Values from experiment

- Th (α, 298 K): heat capacity (experimental) 27.4 J/(mol K)